Ca0.01WO3 (orthorhombic perovskite bronze) | experimental | unit cell a = 7.489 Å, b = 7.351 Å, c = 3.853 Å
BaSiO3 (orthorhombic) | experimental | unit cell b = 5.609 Å
Ti3Ga (P63/mmc, D0_19 (Ni3Sn type)) | experimental | unit cell a = 5.741 Å
Cs0.04TiS2 (powder) | experimental | unit cell a = 3.404 Å, c = 76.4 Å
Sb (hexagonal) | experimental | unit cell a = 4.307 Å, c = 11.273 Å
TmBa2Cu3O7.02 (orthorhombic, 10 K) | experimental | unit cell a = 3.805 Å, b = 3.876 Å, c = 11.616 Å
Ta6S (monoclinic) | experimental | unit cell a = 14.158 Å, b = 5.284 Å, c = 14.789 Å
Bi2PbTe2S2 (P-3m1, aleksite) | experimental | unit cell a = 4.238 Å, c = 79.76 Å
Li5GeAs3 (cubic, disordered fluorite-related) | experimental | unit cell a = 6.09 Å
Zn70Mg12Dy18 ((Zn,Mg)4RE type, hexagonal) | experimental | unit cell a = 14.3 Å, c = 14 Å
P4S9 | experimental | unit cell a = 8.55 Å, b = 12.63 Å, c = 12.45 Å
CuFe2O4 (I41/amd, tetragonal hausmannite, annealed, face-centred pseudocubic cell, 298 K) | experimental | unit cell a = 8.22 Å, c = 8.7 Å
TlAl11O17 (beta alumina, ideal formula; beta alumina normally has excess cation) | experimental | unit cell a = 5.598 Å, c = 22.93 Å
NaGdO2 (tetragonal α-LiFeO2 structure) | experimental | unit cell a = 4.66 Å, c = 10.52 Å
Na2CuSi4O10 (litidionite type, triclinic) | experimental | unit cell a = 10.613 Å, b = 7.85 Å, c = 6.944 Å
(V0.5Cr0.5)3AlC2 (powder, MAX phase) | experimental | unit cell c = 17.73 Å
H2Si2O5 (orthorhombic, Ibm2) | experimental | unit cell a = 6.12 Å, b = 15.4 Å, c = 4.96 Å
La9.33(SiO4)6O2 (P63/m, powder, apatite) | experimental | unit cell a = 9.713 Å, c = 7.194 Å
CaMnMg2Al2(PO4)4(OH)2(H2O)8 (whiteite-(CaMnMg)) | experimental | unit cell a = 14.842 Å, b = 6.976 Å, c = 10.109 Å
Al3Ti (I4/mmm, D0_22) | experimental | unit cell a = 3.85 Å, c = 8.59 Å
GeSe0.65Te0.35 (hexagonal, 667 K) | experimental | unit cell a = 3.861 Å, c = 15.84 Å
CoPt3 (cP4) | experimental | unit cell a = 3.83 Å
(PbS)1.14NbS2 (misfit layer, PbS sublattice of misfit compound) | experimental | unit cell a = 5.834 Å, b = 5.801 Å, c = 11.902 Å
Y(Ru0.5Rh0.5)4B4 (I41/acd, 293 K) | experimental | unit cell a = 7.459 Å, c = 14.941 Å